Laboratory data

[experimental] GaAs (film, 1.1e+15 carriers per cm³, undoped n-type epitaxial layer grown with HCl injection, ND+NA 1.84e15 cm-3, 77 K): electron mobility = 54000 cm²/(V s)
[experimental] In2O3 (film, 4e+20 carriers per cm³, Sn-doped, Sn/In 0.023, deposited at 435 C): electron mobility = 3 cm²/(V s)